Bismuth oxyfluoride (BiOF) is a wide-gap material. Its bandgap is around 3.6 eV.

The bandgap in LiBi4Nb3O14 amounts to 3.0 eV.